[lab-measured] LaCuOSe (tetragonal, direct): optical gap = 2.82 eV
[lab-measured] Na0.792K0.008Ba0.2Nb0.8Ti0.2O3 (ceramic, direct-gap Tauc plot, UV-visible Tauc plot): optical gap = 3.42 eV
[lab-measured] CuInSe2 (film, sprayed polycrystalline film, high resistivity, optical transmission and reflection, 298 K): optical gap = 1.02 eV
[lab-measured] ZnO (P63mc, film, wurtzite, sol-gel, solution 2, preheated 300 C, not annealed, optical transmittance): optical gap = 3.3 eV
[lab-measured] CuI (film, direct, spray-deposited film 409 nm thick, optical transmittance): optical gap = 2.82 eV
[lab-measured] MoO3 (Pnma, film, α, orthorhombic, direct Tauc plot, polycrystalline, annealed in oxygen at 473 K, transmittance): optical gap = 3.13 eV
[lab-measured] Sb2S3 (bulk, from (alpha h nu)^1/2 plot, optical absorption): optical gap = 1.73 eV
[lab-measured] LiSrBO3 (powder, Gd-doped phosphor study, sol-gel, diffuse reflectance): optical gap = 5.81 eV
[lab-measured] SiC (P63mc, 8H, exciton energy gap, exciton binding energy not added, 4.2 K): optical gap = 2.8 eV
[lab-measured] Mg0.27Zn0.73O: optical gap = 3.92 eV
[lab-measured] Si0.91H0.09 (amorphous, film, a-Si:H, glow discharge, 9 at.% H, Tauc extrapolation): optical gap = 1.64 eV
[lab-measured] As2S3 (amorphous, photon energy where absorption coefficient is 100 cm-1, 298 K): optical gap = 2.26 eV
[lab-measured] Ge30Se70 (amorphous): optical gap = 1.76 eV
[lab-measured] As2Se3 (amorphous, absorption energy): optical gap = 1.9 eV
[lab-measured] TiO2 (I41/amd, film, anatase, direct-gap extrapolation, electrodeposited polycrystalline film, Tauc plot): optical gap = 3.2 eV
[lab-measured] ZnS (cubic, bulk, absorption edge at 336 nm): optical gap = 3.7 eV